Measured properties

formula & method & superconducting temperature [K] \\
\hline
Tl2Ba2CaCu2O8 (Tl2212) & experiment & 108 \\
Cr3Ir (stoichiometric) & experiment & 0.16 \\
SmRh4B4 (zero applied field) & experiment & 2.7 \\
Bi2Sr2Ca2Cu3O10 (film, 2223, layered sputtering, annealed 810 C 1 h, oxygen-deficient) & experiment & 82 \\
MgB2 (polycrystal, from 99% crystalline boron) & experiment & 38 \\
BaFe1.908Ni0.092As2 (122-type) & experiment & 19 \\
URu2Si2 (approximate, sample dependent) & experiment & 1 \\
B4LuRh4 (LuRh4B4 type (oC108)) & experiment & 6.2 \\